Measurements on Te (P3121, 298 K) yield an electron mobility of 1700 cm²/(V s).

By experiment, one obtains for Ge (n-type, Sb-doped, 297 K Hall coefficient -1000 cm3/C, Hall, 77 K) an electron mobility of 15300 cm²/(V s).

Measurements on In0.53Ga0.47As (low doping, low field, 298 K) yield an electron mobility of 11000 cm²/(V s).

By experiment, one obtains for ZnO (earlier hydrothermal sample, approximate, Hall, 200 K) an electron mobility of 300 cm²/(V s).

By experiment, one obtains for SiC (P63mc, 6H, n-type, donor concentration 1e16 per cm3, Hall, 298 K) an electron mobility of 400 cm²/(V s).

Measurements on CdS (film, cubic, n-type, chemical bath deposited at 75 C, grain-boundary limited, Hall) yield an electron mobility of 6.5 cm²/(V s).

Measurements on GaAs (film, undoped n-type epitaxial layer, 5e15 to 1e16 electrons per cm3, Hall, 298 K) yield an electron mobility of 5100 cm²/(V s).

By experiment, one obtains for Ga2O3 (C2/m, 4.9e+18 carriers per cm³, β, Si-doped, EFG-grown, Hall, 298 K) an electron mobility of 93 cm²/(V s).

Measurements on C60 (film, fullerene, oxygen-free, drift, 298 K) yield an electron mobility of 1 cm²/(V s).

By experiment, one obtains for Mg (Hall mobility, conductivity times Hall coefficient, Hall) an electron mobility of 22 cm²/(V s).

Measurements on SnO2 (P42/mnm, rutile, maximum, PVT-grown, annealed, Hall, 298 K) yield an electron mobility of 240 cm²/(V s).

Measurements on Si (very pure material, drift, 300 K) yield an electron mobility of 1350 cm²/(V s).

Measurements on SnO2 (film, 5.3e+20 carriers per cm³, ALD film grown with H2O2, oxygen-deficient n-type) yield an electron mobility of 19 cm²/(V s).

Measurements on Cd3As2 (298 K) yield an electron mobility of 15000 cm²/(V s).

Measurements on GaN (film, 5e+15 carriers per cm³, undoped n-type, GaN buffer on sapphire, Hall, 77 K) yield an electron mobility of 1500 cm²/(V s).

By experiment, one obtains for SiC (P63mc, film, 5e+17 carriers per cm³, 6H, n-type epitaxial layer, As-doped, 298 K) an electron mobility of 37 cm²/(V s).

By experiment, one obtains for In2O3 (film, 1e+20 carriers per cm³, Sn-doped, spray pyrolysis film) an electron mobility of 75 cm²/(V s).

By experiment, one obtains for Cd2SnO4 (film, self-doped, RF sputtered) an electron mobility of 68 cm²/(V s).

Measurements on CuInSe2 (I-42d, chalcopyrite, n-type, highest value reported) yield an electron mobility of 900 cm²/(V s).

Measurements on InP (relatively pure samples, Hall, 300 K) yield an electron mobility of 6460 cm²/(V s).

Measurements on In0.53Ga0.47As yield an electron mobility of 11200 cm²/(V s).

By experiment, one obtains for Bi12SiO20 (trap-limited, photoexcited, dc field 12 kV/cm, drift, 298 K) an electron mobility of 0.014 cm²/(V s).

Measurements on Ba7.96Ga15.9Sn30.1 (I-43m, 4.3e+19 carriers per cm³, type-VIII clathrate, n-type, Hall, 300 K) yield an electron mobility of 28 cm²/(V s).

By experiment, one obtains for CdSnP2 (I-42d, 5e+14 carriers per cm³, chalcopyrite, n-type, Cu doped, heavily compensated, 300 K) an electron mobility of 800 cm²/(V s).